Researchers measured BaFe18O27 (hexagonal ferrite) and found that its Curie temperature is 445 °C.